Reported measurements

[experimental] Au (gold, 298 K): elastic constant C44 = 42.4 GPa